Measurements on Mg2SiO4 (forsterite, orthorhombic) yield a density of 3.2 g/cm³.
Measurements on Pb0.92La0.08Zr0.637Ti0.343O3 (ceramic, rhombohedral, theoretical density from X-ray cell) yield a density of 7.863 g/cm³.